Values from experiment

| compound | unit cell, lab-measured |
|---|---|
| Sr10(AsO4)6F2 (P63/m, apatite) | a = 9.99 Å, c = 7.4 Å |